Measured properties

- Pb6(BO3)2(CrO4)O2: unit cell (experimental) a = 6.42 Å, b = 11.63 Å, c = 18.16 Å
- CaDy2S4 (I-43d, Th3P4 type): unit cell (experimental) a = 8.38 Å
- NH4Br (rock-salt): unit cell (experimental) a = 6.91 Å
- AgCoF3 (Pm-3m, cubic perovskite): unit cell (experimental) a = 3.98 Å
- Co2W4C (Fd-3m): unit cell (experimental) a = 11.21 Å
- CuO (tenorite): unit cell (experimental) a = 4.66 Å, b = 3.42 Å, c = 5.12 Å
- CaAl2Si4O12(H2O)4 (laumontite, monoclinic): unit cell (experimental) a = 14.9 Å, b = 13.17 Å, c = 7.55 Å
- Co2MnSi (Heusler): unit cell (experimental) a = 5.64 Å
- NaWO3 (perovskite, cubic or pseudocubic cell): unit cell (experimental) a = 3.84 Å
- ZnS (R3m, 15R): unit cell (experimental) a = 3.83 Å, c = 46.88 Å
- FeSiO3 (orthorhombic ferrosilite): unit cell (experimental) a = 18.41 Å, b = 9.08 Å, c = 5.24 Å
- La2SnS5 (orthorhombic, La2SnS5 type): unit cell (experimental) c = 3.99 Å
- P (black, orthorhombic A16, 298 K): unit cell (experimental) a = 3.32 Å, b = 4.39 Å, c = 10.52 Å
- RbCl (298 K): unit cell (experimental) a = 6.58 Å
- Fe2O3 (film, tetragonal): unit cell (experimental) a = 8.33 Å, c = 24.99 Å
- Zn3Hg (hexagonal): unit cell (experimental) a = 2.71 Å, c = 5.45 Å